Laboratory data

BaS2O3(H2O) (for S-O) was studied experimentally, and its bond length equals 1.472 Å.